Measured properties

- Re: longitudinal speed of sound (measured) 5.3 km/s
- NaCl: longitudinal speed of sound (measured) 4.5 km/s
- LiNbO3 (along Y axis): longitudinal speed of sound (measured) 6.9 km/s
- AlN (ceramic, hot pressed, 2 um grains, 1% voids): longitudinal speed of sound (measured) 11 km/s
- LiF (along [110], 298 K): longitudinal speed of sound (measured) 7.4 km/s
- Cu2GeS3 (298 K): longitudinal speed of sound (measured) 5.7 km/s
- Cu: longitudinal speed of sound (measured) 4.9 km/s
- ZnSe (along [100], 300 K): longitudinal speed of sound (measured) 4.1 km/s
- SrTiO3 (perovskite, isotropic aggregate): longitudinal speed of sound (measured) 8 km/s
- InSb: longitudinal speed of sound (measured) 3.8 km/s
- SiO2 (amorphous, film, PECVD film, 600 nm thick, 298 K): longitudinal speed of sound (measured) 5.8 km/s
- C (Fd-3m, diamond, along [100]): longitudinal speed of sound (measured) 18 km/s